Measured properties

## MgI2(H2O)8 (orthorhombic)
Experimental results
density: 2.098 g/cm³

## Gd33Co67 (amorphous)
Experimental results
density: 8.5 g/cm³

## U(MoO4)2 (sedovite)
Experimental results
density: 4.2 g/cm³

## Sb2S3 (stibnite, given as specific gravity)
Experimental results
density: 4.6 g/cm³

## BeF2 (amorphous, glass)
Experimental results
density: 1.99 g/cm³

## Cr (291 K)
Experimental results
density: 7.193 g/cm³

## Mo2C (P-3m1, Mo2C type, hexagonal)
Experimental results
density: 9.06 g/cm³

## Cl2 (solid, solid at melting point)
Experimental results
density: 2.038 g/cm³

## CuAlSnS4 (α, cubic)
Experimental results
density: 4.171 g/cm³

## Co (specific gravity of solid metal)
Experimental results
density: 8.9 g/cm³

## K2ZnO2 (Ibam, directly measured, not X-ray)
Experimental results
density: 3.36 g/cm³

## P2O5 (Fdd2, R (orthorhombic), 300 K)
Experimental results
density: 2.737 g/cm³